Reported measurements

composition	heat capacity (lab-measured) [J/(mol K)]
Ni (mean over temperature range, 287 to 370 K)	26.79
Fe2O3 (hematite, 298 K)	104.6